composition, source, Young's modulus [GPa]
Fe (along [111]), lab-measured, 285
(Fe0.75B0.15Si0.1)96Nb4 (amorphous), lab-measured, 175
Si3N4 (ceramic), lab-measured, 317
"Zr0.5Hf0.5CoSn0.01Sb0.99 (polycrystal, half-Heusler)", lab-measured, 246
Hf (644 K), lab-measured, 97
"C (Fd-3m, film, diamond, CVD film, 60-170 um thick, 296 K)", lab-measured, 800
"Tc (P63/mmc, polycrystal, hcp, 298 K)", lab-measured, 322
Fe, lab-measured, 203
"TiC (face centered cubic, 298 K)", lab-measured, 476
"Au (Fm-3m, fcc, 293 K)", lab-measured, 81
"SiO2 (amorphous, fused silica)", lab-measured, 72
Pt0.697Ir0.303 (298 K), lab-measured, 263
YBa2Cu3O7 (nominal oxygen content), lab-measured, 116
Li4SiO4 (ceramic), lab-measured, 138
Tl, lab-measured, 8.2
"Al2O3 (ceramic, purity above 99.5%)", lab-measured, 380
"Be (commercial grade S-200, 298 K)", lab-measured, 303
Gd, lab-measured, 56
Ti3SiC2, lab-measured, 326
W, lab-measured, 393
"C (amorphous, film, ta-C, approximate, tetrahedral amorphous carbon, filtered cathodic vacuum arc)", lab-measured, 420
"TiAl (P4/mmm, polycrystal, L1_0 (gamma), single-phase, composition off-stoichiometric, as extruded, 1073 K)", lab-measured, 128
"SiC (polycrystal, chemically vapor deposited, fully dense)", lab-measured, 414
"UO2 (ceramic, sintered, 3-10% porosity)", lab-measured, 172